Reported measurements

NpOS (tetragonal) by measurement -> density 9.71 g/cm³
SiO2 (amorphous, film, sputtered, 400 nm thick) by measurement -> density 2.2 g/cm³
SiO2 (keatite, tetragonal, specific gravity of mineral) by measurement -> density 2.5 g/cm³
SiO2 (amorphous, fibre, 50 um diameter) by measurement -> density 2.2 g/cm³
Ba(Cd0.33Nb0.67)O3 (perovskite-type) by measurement -> density 6.526 g/cm³
K2Te by measurement -> density 2.51 g/cm³
CdLa2O2Se2 (tetragonal, calculated from X-ray cell) by measurement -> density 6.256 g/cm³
MgAl2O4 (Fd-3m, spinel, natural gem, 298 K) by measurement -> density 3.6 g/cm³
CaF2 (Fm-3m, fluorite, specific gravity of natural gem) by measurement -> density 3.18 g/cm³
K2CO3(H2O)2 (orthorhombic) by measurement -> density 2.043 g/cm³
Sr5Nb4O15 by measurement -> density 5.49 g/cm³
BeCl2 (α' (metastable, orthorhombic body-centred, SiS2 type)) by measurement -> density 1.89 g/cm³